- Fe4N (film, γ', 170 nm epitaxial film on MgO): saturation magnetisation (experimental) 1.7836 T
- Y3Al0.75Fe4.25O12 (garnet): saturation magnetisation (experimental) 0.067 T
- Fe0.512Ni0.488 (50 wt% Ni, annealed): saturation magnetisation (experimental) 1.55 T
- Fe2O3 (hematite (α), weak moment from spin canting): saturation magnetisation (experimental) 0.00276 T
- Lu1.8Sm1.2Fe5O12 (film): saturation magnetisation (experimental) 0.175 T
- BaFe12O19: saturation magnetisation (experimental) 0.45 T
- Co90Zr9Cr1 (film, 140 Å thick): saturation magnetisation (experimental) 1.35 T
- MnGa (P4/mmm, film, L1_0, approximate, 5 nm thick film on MgO): saturation magnetisation (experimental) 0.377 T
- Y3Fe5O12 (garnet): saturation magnetisation (experimental) 0.1725 T
- Ni: saturation magnetisation (experimental) 0.68 T
- Ni (Fm-3m, film, fcc, sputtered): saturation magnetisation (experimental) 0.503 T
- MnPt3 (Pm-3m, AuCu3 type, 293 K): saturation magnetisation (experimental) 0.5 T
- Fe (soft iron, 99.9% purity): saturation magnetisation (experimental) 2.15 T
- Sr2FeMoO6 (tetragonal double perovskite, low-temperature limit): saturation magnetisation (experimental) 0.339 T
- Fe (purified iron, 0.05% impurity): saturation magnetisation (experimental) 2.15 T
- GdCo5: saturation magnetisation (experimental) 0.363 T